Nb3Ge (zero resistance) | measured | superconducting temperature 23.2 K
La2CuO4.1 | measured | superconducting temperature 42 K
Hg3NbF6 | measured | superconducting temperature 7 K
YBa2Cu3O6.9 (orthorhombic, approximate; oxygen content estimated) | measured | superconducting temperature 90 K